Laboratory data

compound & method & Curie temperature [K] \\
\hline
Ni85.6Co0.5Fe10.0Cr3.9 (polycrystal) & experiment & 624 \\